NiMnSb is a metallic conductor, and has no energy gap.

Aluminum antimonide is a semiconductor whose energy gap is 1.6 eV.